composition & method & heat of adsorption [kJ/mol] \\
\hline
Fe (polycrystal, low coverage, for H2, 298 K) & experiment & 142 \\
Pd ((110) face, for H2) & experiment & 102 \\
Cr (film, initial heat, for O2, 300 K) & experiment & 731 \\
W (for Na) & experiment & 246 \\
Zr (polycrystal, low coverage, for CO, 298 K) & experiment & 620 \\
Ni (for O2) & experiment & 449 \\
Pt (for N2) & experiment & 14.2 \\
Mo (polycrystal, low coverage, for N2, 298 K) & experiment & 272 \\
Cu (dissociative adsorption, for H2) & experiment & 42 \\
Ti (film, initial heat, polycrystalline evaporated film, for CO) & experiment & 640 \\
Ni ((110) face, extrapolated to zero coverage, for CO, 300 K) & experiment & 133 \\
W (physisorption on tungsten filament, for Xe) & experiment & 35 \\
Fe4Bi2O9 (powder, but-1-ene on oxide catalyst, for C4H8) & experiment & 71.8 \\
Ni ((100) face, for H2) & experiment & 94 \\
Ni ((111) face, desorption activation energy, for H2O) & experiment & 57 \\
Mo (polycrystal, zero coverage limit, for CO2, 298 K) & experiment & 449 \\